As measured, CsNaCaTh(Si8O20) (tetragonal, along a, 298 K) is found to have a linear thermal expansion coefficient of 0.7 10⁻⁶/K. AlN (ceramic, 220 W/m/K grade substrate, 293 to 573 K) was studied experimentally, and its linear thermal expansion coefficient equals 4.5 10⁻⁶/K. Zn (hexagonal) was studied experimentally, and its linear thermal expansion coefficient equals 36 10⁻⁶/K. As measured, CaCO3 (aragonite, first principal axis) is found to have a linear thermal expansion coefficient of 34.6 10⁻⁶/K. As measured, MgAl2O4 (spinel, 373 to 1373 K) is found to have a linear thermal expansion coefficient of 9.2 10⁻⁶/K. SiC (P63mc, 6H, along a, 298 K) was studied experimentally, and its linear thermal expansion coefficient equals 2.9 10⁻⁶/K. Ba8Rh2.4Si43.6 (Pm-3n, type-I clathrate, 100 to 300 K) was studied experimentally, and its linear thermal expansion coefficient equals 7.3 10⁻⁶/K. Pu (γ, face-centered orthorhombic (oF8), phase stable 207 to 315 C) was studied experimentally, and its linear thermal expansion coefficient equals 34.6 10⁻⁶/K. Ta4AlC3 was studied experimentally, and its linear thermal expansion coefficient equals 8.2 10⁻⁶/K. As measured, W (400 K) is found to have a linear thermal expansion coefficient of 4.5 10⁻⁶/K. As measured, Pb (typical value for piping material, 273 to 373 K) is found to have a linear thermal expansion coefficient of 29.7 10⁻⁶/K. ZrO2 (tetragonal, approximate value, along a) was studied experimentally, and its linear thermal expansion coefficient equals 10 10⁻⁶/K.